Researchers measured Br2 (orthorhombic, 123 K) and found that its unit cell is a = 6.68 Å, b = 4.49 Å, c = 8.74 Å.
Researchers measured Fe3(PO4)2(H2O)8 (vivianite) and found that its unit cell is a = 10.059 Å, b = 13.415 Å, c = 4.696 Å.
When NiO (Fm-3m, bunsenite, rock-salt) is measured, the unit cell is a = 4.179 Å.
Researchers measured MnLu2S4 (Fd-3m, spinel) and found that its unit cell is a = 10.921 Å.
Researchers measured CdF2 (cubic) and found that its unit cell is a = 5.388 Å.
Researchers measured Ca12Al14O33 (cubic cell with two formula units) and found that its unit cell is a = 11.99 Å.
Researchers measured Cu3.11Hg0.89 (P63/mmc, Ni3Sn type, 295 K) and found that its unit cell is a = 5.408 Å, c = 4.39 Å.
When PbCdO3 (Ia-3, cubic) is measured, the unit cell is a = 10.453 Å.
When SrRbP3O9(H2O)4 is measured, the unit cell is a = 9.161 Å, b = 15.32 Å, c = 8.183 Å.
Researchers measured Na2SnSe3 (orthorhombic) and found that its unit cell is b = 23.68 Å.
When LaPbSe2 (cubic) is measured, the unit cell is a = 6.092 Å.
When Sn10Sb2FeSe19 (triclinic misfit layer structure, pseudo-hexagonal layer subcell of incommensurate structure) is measured, the unit cell is a = 3.831 Å, b = 6.58 Å, c = 12.151 Å.
Researchers measured FePO4(H2O)2 (orthorhombic Pbca) and found that its unit cell is a = 9.867 Å, b = 10.097 Å, c = 8.705 Å.
When ZnGa2S4 (I-4, thiogallate) is measured, the unit cell is a = 5.274 Å, c = 10.44 Å.
When Tl2Ba2CaCu2O8 (powder, Tl-2212, pseudotetragonal, larger cell, a is sqrt2 times the I4/mmm cell) is measured, the unit cell is a = 5.44 Å.
Researchers measured AlAsO4 (quartz type (C8)) and found that its unit cell is a = 5.04 Å.